Laboratory data

By experiment, one obtains for Al (film, at 400 nm, thick annealed film) a refractive index of 0.4.
Measurements on AgFe3(SO4)2(OH)6 (R3m, at 589 nm, argentojarosite, in the basal plane) yield a refractive index of 1.9.
Measurements on SiO2 (at 589 nm, low (α) tridymite, mean refractive index) yield a refractive index of 1.5.
By experiment, one obtains for K2S4O6 (Cc, at 656 nm, monoclinic, least principal value) a refractive index of 1.6.
Measurements on HCa2Fe2(SiO3)5 (at 589 nm, least principal value) yield a refractive index of 1.7.
By experiment, one obtains for CaSO4 (Cmcm, at 589 nm, anhydrite, least principal value, 293 K) a refractive index of 1.6.
Measurements on Si (at 2000 nm) yield a refractive index of 3.5.
By experiment, one obtains for LiNb0.03Ta0.97O3 (at 850 nm, along c, 293 K) a refractive index of 2.2.
By experiment, one obtains for Mg3Nd2(NO3)12(H2O)24 (at 589 nm, in the basal plane) a refractive index of 1.5.
By experiment, one obtains for Gd3Ga5O12 (Nd-doped, 298 K) a refractive index of 1.9.
By experiment, one obtains for Al2O3 (at 410 nm) a refractive index of 1.8.
Measurements on MnSiF6(H2O)6 (R-3, at 589 nm, trigonal (I6_1), along c) yield a refractive index of 1.4.